Measured properties

According to lab measurements, Dy (77 K) has a thermal conductivity of 12 W/(m K).
In the laboratory, SiC (4e+19 carriers per cm³, p-type, Al-doped, 194 K) shows a thermal conductivity of 150 W/(m K).
In the laboratory, Cd (300 K) shows a thermal conductivity of 100.42 W/(m K).
In the laboratory, KGd(WO4)2 (C2/c, undoped, along g (optical indicatrix axis)) shows a thermal conductivity of 3.5 W/(m K).
In the laboratory, ZrO2 (373 K) shows a thermal conductivity of 1.7 W/(m K).
In the laboratory, Si3N4 (ceramic, commercial substrate grade) shows a thermal conductivity of 70 W/(m K).
According to lab measurements, MgO (ceramic, rough guide value, 373 K) has a thermal conductivity of 36 W/(m K).
According to lab measurements, ZrBe13 (1755 K) has a thermal conductivity of 36.4 W/(m K).
In the laboratory, Mo5Si3 (293 K) shows a thermal conductivity of 21.771 W/(m K).
According to lab measurements, Zn0.01Sn0.99Se (polycrystal, p-type, perpendicular to pressing direction, 873 K) has a thermal conductivity of 0.73 W/(m K).
According to lab measurements, SiO2 (amorphous, fused quartz substrate, 298 K) has a thermal conductivity of 1.4 W/(m K).
According to lab measurements, Ag (over 99.98% pure, 373.15 K) has a thermal conductivity of 416.35 W/(m K).